The bandgap is 0 eV for UCu5, 1.2 eV for Cu3BiS3, 0 eV for U3Cu3Sn4 and 1.62 eV for Cu3TbS3.